When ZnGeP2 (I-42d, chalcopyrite) is measured, the thermal conductivity is 0.35 W/(cm K).
Researchers measured C (graphite, pyrolytic graphite, in the basal plane, 298.2 K) and found that its thermal conductivity is 20 W/(cm K).
Researchers measured Y3Al5O12 (garnet, Nd-doped) and found that its thermal conductivity is 0.13 W/(cm K).
Researchers measured Gd (273 K) and found that its thermal conductivity is 0.1 W/(cm K).
Researchers measured Si (diamond) and found that its thermal conductivity is 1.6 W/(cm K).
When CsI (296 K) is measured, the thermal conductivity is 0.011 W/(cm K).
When UO2 (Fm-3m, fluorite, 973 K) is measured, the thermal conductivity is 0.034 W/(cm K).
Researchers measured C (P63/mmc, graphite, in the basal plane) and found that its thermal conductivity is 15 W/(cm K).
When Pt (99.999% pure, 800 K) is measured, the thermal conductivity is 0.73 W/(cm K).